Measured properties

Q: What electron mobility has been measured for GaAs (film, 2.1e+16 carriers per cm³, n-type OMCVD epilayer, carriers given as ND-NA, 77 K)?
A: 9210 cm²/(V s).

Q: What electron mobility has been measured for GaAs (doping 1e18 cm-3, drift, 300 K)?
A: 2400 cm²/(V s).

Q: What electron mobility has been measured for Ga0.47In0.53As (film, 2e+15 carriers per cm³, n-type, LPE layer, 300 K)?
A: 13800 cm²/(V s).

Q: What electron mobility has been measured for InP (4.4e+07 carriers per cm³, Fe-doped semi-insulating, ingot annealed 900 C 50 h, Hall)?
A: 2344 cm²/(V s).

Task: give the experimental result for ZnO (film, 4.9e+18 carriers per cm³, Sb-doped, 2 at.% Sb target, 7e-3 mbar O2, Hall, 298 K).
Answer: electron mobility 42.3 cm²/(V s)

Q: What electron mobility has been measured for AlP (sphalerite, 298 K)?
A: 80 cm²/(V s).

Q: What electron mobility has been measured for SiC (P63mc, 1e+16 carriers per cm³, 6H, n-type, carriers is donor density, in the basal plane, 300 K)?
A: 400 cm²/(V s).

Task: give the experimental result for Na (Hall mobility, conductivity times Hall coefficient, Hall).
Answer: electron mobility 53 cm²/(V s)

Task: give the experimental result for BaO (400 to 800 K).
Answer: electron mobility 10 cm²/(V s)

Q: What electron mobility has been measured for In2O3 (film, 8e+18 carriers per cm³, undoped, sprayed polycrystalline film, Hall)?
A: 1.17 cm²/(V s).

Q: What electron mobility has been measured for InSe (n-type, before Li intercalation, carriers 5e14 to 2e15 cm-3, 298 K)?
A: 205 cm²/(V s).

Task: give the experimental result for ZnO (film, 1.8e+18 carriers per cm³, n-type, N-doped (0.5% NH3 flow), as-grown MOCVD film, Hall).
Answer: electron mobility 4.74 cm²/(V s)

Q: What electron mobility has been measured for CdP4?
A: 150 cm²/(V s).

Q: What electron mobility has been measured for Si (film, P-doped epitaxial layer, Hall, 77 K)?
A: 2859 cm²/(V s).

Task: give the experimental result for GaAs (2.7e+07 carriers per cm³, undoped semi-insulating, HP-LEC grown, 300 K).
Answer: electron mobility 6900 cm²/(V s)

Q: What electron mobility has been measured for HgBr0.5I1.5?
A: 0.45 cm²/(V s).

Q: What electron mobility has been measured for InN (polycrystal, 5e+16 carriers per cm³, wurtzite)?
A: 1800 cm²/(V s).

Task: give the experimental result for ZnO (film, 2.8e+19 carriers per cm³, Sb-doped, 1 at.% Sb target, 3e-2 mbar O2, Hall, 298 K).
Answer: electron mobility 35.97 cm²/(V s)

Q: What electron mobility has been measured for TiO2 (P42/mnm, rutile, n-type, doped with Nb2O5 or Ta2O5, lowest dopant content, Hall, 298 K)?
A: 0.4 cm²/(V s).

Q: What electron mobility has been measured for K (bulk metal, Hall, 298 K)?
A: 60 cm²/(V s).

Task: give the experimental result for ZnO (P63mc, wurtzite, maximum versus temperature, in the basal plane, Hall, 40 K).
Answer: electron mobility 2400 cm²/(V s)

Task: give the experimental result for Hg0.7Cd0.3Te (film, 2e+15 carriers per cm³, n-type, MOCVD-grown, 3.5 um thick, Hall, 40 K).
Answer: electron mobility 40000 cm²/(V s)

Task: give the experimental result for ZnO (film, 7.5e+20 carriers per cm³, undoped, glow-discharge evaporated).
Answer: electron mobility 9.8 cm²/(V s)

Task: give the experimental result for AgBr (photoelectrons, drift, 298 K).
Answer: electron mobility 79 cm²/(V s)

Q: What electron mobility has been measured for GaN (film, 1.3 um epitaxial layer on sapphire, Hall, 300 K)?
A: 435 cm²/(V s).

Q: What electron mobility has been measured for InP (film, 5.5e+19 carriers per cm³, Se-doped n-type LPE layer, Hall, 300 K)?
A: 600 cm²/(V s).

Task: give the experimental result for LiZnP.
Answer: electron mobility 5.7 cm²/(V s)

Task: give the experimental result for In2O3 (film, 4.3e+20 carriers per cm³, Zr-doped, sputtered on glass at 250 C).
Answer: electron mobility 63.3 cm²/(V s)

Task: give the experimental result for Al0.12Ga0.88N (film, 1.5e+18 carriers per cm³, n-type, undoped, as grown by MOCVD, Hall, 298 K).
Answer: electron mobility 2.1 cm²/(V s)

Task: give the experimental result for CuInSe2 (n-type, peak value against temperature, Hall, 250 K).
Answer: electron mobility 1250 cm²/(V s)

Task: give the experimental result for Si (impurity concentration 1e16 cm-3, 300 K).
Answer: electron mobility 1200 cm²/(V s)

Task: give the experimental result for TiO2 (P42/mnm, rutile, n-type, deduced from Seebeck data, along a, 298 K).
Answer: electron mobility 0.16 cm²/(V s)